Experimental results

| formula | unit cell, measured |
|---|---|
| Hf2Rh (Fd-3m, Ti2Ni type) | a = 12.324 Å |
| CaLa0.7Pr0.3BaCu3O7 (polycrystal, tetragonal, 298 K) | a = 3.866 Å, c = 11.632 Å |
| Ba8Pd3.8Ge42.2 (clathrate type I, 298 K) | a = 10.775 Å |
| Hg3Te2Br2 (cubic) | a = 9.62 Å |
| K2TcI6 (powder, body-centered orthorhombic) | a = 11.22 Å, b = 8 Å |
| Cu3Se2 (umangite) | a = 6.402 Å, c = 4.276 Å |
| KSb (LiAs type) | a = 7.156 Å, b = 6.917 Å, c = 13.355 Å |
| CdEr4S7 (monoclinic, Y5S7 type) | a = 12.68 Å, b = 3.79 Å, c = 11.4 Å |
| SiC (66H) | c = 165.88 Å |
| ZrO2 (cubic, high-temperature phase) | a = 5.09 Å |
| Cr1.04Fe0.96B (M2B, orthorhombic) | a = 14.585 Å, b = 7.331 Å, c = 4.223 Å |
| TaS2 (P-3m1, 1T) | c = 5.853 Å |